Values from experiment

compound	bulk modulus (experimental) [GPa]
Cu (adiabatic, 298 K)	137
Dy	39
ZrH1.66 (face-centred cubic)	124
Co (P63/mmc, hcp, extrapolated to 0 K, 0 K)	196
MgSiO3 (orthorhombic, isothermal, Hill average from single-crystal constants, 298 K)	107
LaB6 (derived from measured elastic constants, 300 K)	163
Pd77.5Cu6Si16.5 (amorphous, 298 K)	175
ZnSe	58
SiO2 (amorphous, annealed glass, 298 K)	36
ZnS (sphalerite, adiabatic, 298 K)	77
KCl (polycrystal, cubic, polycrystal average from single-crystal data, 293 K)	18
NaBr (Fm-3m, rock salt, adiabatic, from single-crystal elastic constants, 295 K)	21
Al3BC3 (ceramic)	123
I8Si46 (Si-46 clathrate)	95
Ca3AlSb3	39
InAs (F-43m, zincblende)	58